Al0.24Ga0.76N (film, A1, partially relaxed on GaN, along c) | experimental | zone-centre LO phonon 780.6 cm⁻¹
ZnS (film, cubic) | experimental | zone-centre LO phonon 351 cm⁻¹
CuCl | experimental | zone-centre LO phonon 217 cm⁻¹
In0.30Ga0.70N (P63mc, film, wurtzite, A1, main component of two-peak fit, grown at 960 C) | experimental | zone-centre LO phonon 693 cm⁻¹
C (Fd-3m, diamond) | experimental | zone-centre LO phonon 1331 cm⁻¹
NH4Cl (III, ordered CsCl type, 150 K) | experimental | zone-centre LO phonon 272 cm⁻¹
InN (P63mc, wurtzite, E1, 300 K) | experimental | zone-centre LO phonon 593 cm⁻¹
GaN (P63mc, film, wurtzite, A1, Mg-doped, on sapphire, 25 K) | experimental | zone-centre LO phonon 741 cm⁻¹
CdS (bulk value) | experimental | zone-centre LO phonon 305 cm⁻¹
GaN (F-43m, zincblende, 298 K) | experimental | zone-centre LO phonon 740 cm⁻¹
ZnO (P63mc, wurtzite, A1) | experimental | zone-centre LO phonon 572 cm⁻¹
NaBr (Fm-3m, NaCl structure, 295 K) | experimental | zone-centre LO phonon 207 cm⁻¹
AlN (P63mc, wurtzite, A1, 300 K) | experimental | zone-centre LO phonon 889.1 cm⁻¹
Ga0.496In0.504P (film, InP-like mode, partially ordered alloy, 298 K) | experimental | zone-centre LO phonon 366.3 cm⁻¹
HgTe (F-43m, zincblende, 77 K) | experimental | zone-centre LO phonon 137 cm⁻¹
CdS (polycrystal) | experimental | zone-centre LO phonon 306 cm⁻¹